Reported measurements

composition	bond length (measured) [Å]
CoCl2 (mean M-X distance, for Co-Cl)	2.455
Rb0.61Mn(Fe(CN)6)0.87(H2O)1.7 (Fm-3m, cubic, for Fe-C, 93.1 K)	1.9238
MoCl3 (C2/m, α, within Mo pairs, for Mo-Mo)	2.76
ZnTe (zincblende, for Zn-Te)	2.64
PbPo (Fm-3m, NaCl type (B1), for Pb-Po)	3.295
CuF2(H2O)2 (shortest bonds of distorted octahedron, for Cu-O)	1.94
Mg2SiO4 (Pnma, forsterite, Si-O3, two bonds, for Si-O)	1.633
K3Na(CrO4)2 (P-3m1, shortest K-O, for K-O)	2.586
Al2S3 (hexagonal, wurtzite type, for Al-S)	2.31
Pr2Hf3(MoO4)9 (average, first Hf-O polyhedron, for Hf-O)	2.069
MnP4 (C2/c, 8L monoclinic, average, P atoms with two P neighbours, for P-P)	2.228
Po (simple cubic, for Po-Po, 298 K)	3.34
Ni81B19 (amorphous, mean distance from partial pair distribution, for Ni-Ni)	2.52
CaFeSi2O6 (hedenbergite, mean of six, M1 site, for Fe-O)	2.131
MnF3 (C2/c, monoclinic, shortest of three Mn-F distances (Jahn-Teller distorted), for Mn-F)	1.79
Mg3NF3 (Pm-3m, powder, cubic, for Mg-F)	2.108